Laboratory data

According to lab measurements, Sr2Mn2CuAs2O2 (ferrimagnetic ordering of both sublattices) has a Curie temperature of 95 K.
According to lab measurements, Mn1.8Sn has a Curie temperature of 256 K.
In the laboratory, (Fe0.50Ni0.50)75P16B6Al3 (amorphous) shows a Curie temperature of 482 K.
In the laboratory, Ni0.9588Zn0.0412 shows a Curie temperature of 573 K.
According to lab measurements, NdCo6Mn6 (I4/mmm, ThMn12 type, approximate) has a Curie temperature of 5 K.
According to lab measurements, Nd2Fe12Mn2B has a Curie temperature of 325 K.
In the laboratory, La0.5Ca0.5MnO3 (approximate, on cooling; antiferromagnetic at lower temperature) shows a Curie temperature of 225 K.
In the laboratory, Mn0.037Ga0.963As (film) shows a Curie temperature of 60 K.
In the laboratory, FeTiO3(Fe2O3)4 shows a Curie temperature of 765 K.
In the laboratory, Tb (ferromagnetic to antiferromagnetic) shows a Curie temperature of 218 K.
According to lab measurements, Ni53.96Mn21.86Ga24.18 (powder, on cooling, after ordering anneal) has a Curie temperature of 334 K.
In the laboratory, Tb2Sn2O7 (ordered spin ice with ferromagnetic component) shows a Curie temperature of 0.87 K.